Laboratory data

[experimental] Nb (Im-3m, bcc): shear modulus = 36.23 GPa